Measured properties

When Cu (film, at 8000 nm) is measured, the reflectance is 98.8 %.
Researchers measured FeSbS (at 546 nm, gudmundite, R1, lower principal reflectance, in air) and found that its reflectance is 51.5 %.
Researchers measured Cu (at 546 nm) and found that its reflectance is 60.6 %.
When Os (at 400 nm, electropolished) is measured, the reflectance is 64.7 %.
Researchers measured Cu3As (I-43d, at 640 nm, domeykite) and found that its reflectance is 53.7 %.
Researchers measured Ag (film, at 600 nm, freshly evaporated) and found that its reflectance is 98.1 %.
When Cr (film, at 580 nm, plated on stainless steel, 298 K) is measured, the reflectance is 46.8 %.
When Zn (at 404.5 nm, acid-etched surface, near-normal incidence (5 deg), 298 K) is measured, the reflectance is 73.9 %.
Researchers measured Cd (at 1060 nm) and found that its reflectance is 70.8 %.
When Tl4Hg3Sb2As8S20 (at 640 nm, vrbaite, R2, higher of two polarised reflectances) is measured, the reflectance is 28.8 %.
Researchers measured Bi2S3 (Pnma, at 640 nm, bismuthinite, R1, lower of two polarisations) and found that its reflectance is 36.2 %.
Researchers measured NaCrS2 (R-3m, at 640 nm, caswellsilverite, R2 of anisotropic grain, polarised light) and found that its reflectance is 20.5 %.
Researchers measured GaSb (at 619.9 nm, 300 K) and found that its reflectance is 48.7 %.
When CuFeS2 (at 600 nm, chalcopyrite, minimum) is measured, the reflectance is 39 %.
When Al (film, at 600 nm, freshly evaporated opaque film) is measured, the reflectance is 91.1 %.
When Ni (at 563.5 nm) is measured, the reflectance is 62 %.